Values from experiment

composition	birefringence (experimental)
Pb5(PO4)3Cl (at 589 nm, pyromorphite)	0.012
Be3Al2Si6O18 (beryl (heliodor), yellow natural gem variety)	0.005
Al2SiO5 (at 589 nm, fibrolite (sillimanite))	0.02
BeAl2O4 (at 589 nm, chrysoberyl)	0.007
Al2SiO5 (Pnma, at 589 nm, sillimanite)	0.02
SiO2 (α-tridymite, average value for the natural mineral)	0.0035
Al2O3 (R-3c, at 589 nm, corundum, uniaxial negative)	0.008
Be3Al2Si6O18 (beryl, heliodor variety)	0.005
BaTiO3 (at 546 nm, 298 K)	0.056
Mg2PO4F (at 589 nm, wagnerite)	0.015
Tl2Ni(SeO4)2(H2O)6 (at 589 nm, monoclinic Tutton's salt)	0.0182
CaTiSiO5 (sphene)	0.15
Fe2(OH)3PO4 (at 589 nm, kraurite)	0.055
Mg4(Si6O15)(OH)2(H2O)6 (sepiolite)	0.01
Fe2O3 (at 671 nm, hematite, lithium light)	0.23
CaZnSiO4(H2O) (at 589 nm, clinohedrite)	0.007
NaMgF3 (Pnma, at 589 nm, neighborite)	0.003
SiO2 (quartz, natural milky quartz)	0.009
AgGaS2 (ne < no)	0.054
S (orthorhombic)	0.29
KH2PO4 (I-42d, at 1064 nm)	0.0339
SrSO4 (Pnma, at 589 nm, celestite)	0.009
Al2SiO4F2 (at 589 nm, topaz)	0.01
ZnCO3 (at 589 nm, smithsonite)	0.225